Al (average value for pure metal, 273.15 to 373.15 K) | measured | thermal conductivity 228 W/(m K)